| formula | bulk modulus [GPa], measured |
|---|---|
| FeS (FeS V (HPP), high-pressure phase, EOS fit extrapolated to 0.1 MPa, K' fixed at 4, 1000 K) | 54 |
| N (I213, cubic gauche, Birch-Murnaghan fit over 42-134 GPa extrapolated to zero pressure, B' fixed at 4) | 298 |
| UAs (6-coordinate) | 101 |
| LiF | 62 |
| Cu (isothermal, 298 K) | 135 |
| Mg0.88Fe0.12SiO3 (Pnma, powder, orthorhombic perovskite, isothermal, no pressure medium, 298 K) | 266 |
| CsCdF3 (Pm-3m, cubic perovskite, adiabatic, from single-crystal elastic constants, 298 K) | 63 |
| Sm0.58Y0.42S (Fm-3m, polycrystal, NaCl type) | 26 |